composition	Debye temperature (experimental) [K]
Pd (fcc, calorimetric, 0 K)	283
Hf (low-temperature limit, calorimetric)	261
Mn (I-43m, α, low-temperature limit, calorimetric)	476
Cs (approximate value)	40
KCl (low-temperature limit, T^3 region below 4 K, calorimetric)	233
NaI (Fm-3m, NaCl structure, from Debye-Waller factors, diffraction, 298 K)	144
CaF2 (low-temperature limit T to 0, calorimetric)	508
VO1.995 (powder, from heat capacity at 150 K, semiconducting phase, calorimetric, 150 K)	950